BaNiF4 | experimental | magnetic order antiferromagnetic